ZnO (film, Al-doped, sputtered, annealed at 650 C under a-Si:H cap) | experimental | electron mobility 67 cm²/(V s)
InP (film, 1.8e+14 carriers per cm³, n-type, undoped epitaxial layer, Hall, 77 K) | experimental | electron mobility 167000 cm²/(V s)